Experimental results

Researchers measured PbTiO3 (ceramic, tetragonal, lightly doped ceramic, includes extrinsic contributions) and found that its piezoelectric coefficient e31 is 0.48 C/m². Researchers measured AlN (film, effective e31,f of substrate-clamped film) and found that its piezoelectric coefficient e31 is -1.1 C/m². Researchers measured AlN (P63mc, film, wurtzite, effective e31,f, film clamped to substrate) and found that its piezoelectric coefficient e31 is -1.1 C/m². Researchers measured PbMg0.2233Nb0.4467Ti0.33O3 (film, effective thin-film e31,f; sputtered single-crystal film on MgO) and found that its piezoelectric coefficient e31 is -5 C/m². Researchers measured BaTiO3 (ceramic, poled, low signal, 298 K) and found that its piezoelectric coefficient e31 is -4.3 C/m². When Ba2NaNb5O15 (orthorhombic 2mm) is measured, the piezoelectric coefficient e31 is -0.4 C/m². Researchers measured CdS (P63mc, wurtzite) and found that its piezoelectric coefficient e31 is -0.26 C/m².